Na₂SrSnS₄ possesses a gap of about 3.12 eV. Strontium gallium sulfide (SrGa₂S₄) has a gap of around 4.4 eV.